Reported measurements

formula & method & elastic constant C33 [GPa] \\
\hline
Ni80P20 (amorphous, film, electroless film, transversely isotropic, axis 3 = growth direction, 303 K) & experiment & 85 \\
Mg & experiment & 66.4 \\
BaSO4 (barite, 298 K) & experiment & 110.6 \\
SiO2 (α-quartz, isothermal, constant field, 298 K) & experiment & 105.55 \\
As (trigonal, 298 K) & experiment & 58.7 \\